Au (for Au, 1123 to 1323 K) | experimental | diffusion prefactor D0 0.107 cm²/s
Nb0.4V0.6 (interdiffusion, smoothed against composition, for Nb-V, 1678 to 2023 K) | experimental | diffusion prefactor D0 0.028 cm²/s
PbS (S excess, variable composition, p-type, for Pb, 773 to 1073 K) | experimental | diffusion prefactor D0 5.5e-07 cm²/s
AgI (α, for Li) | experimental | diffusion prefactor D0 0.0005 cm²/s
La (γ (bcc), for La) | experimental | diffusion prefactor D0 0.11 cm²/s
Ti (P63/mmc, hcp, for C) | experimental | diffusion prefactor D0 5.1 cm²/s
Fe (Im-3m, polycrystal, α, for Ni, 973 to 1173 K) | experimental | diffusion prefactor D0 9.9 cm²/s
InSb (lower Zn concentration, for Zn) | experimental | diffusion prefactor D0 5.3e+07 cm²/s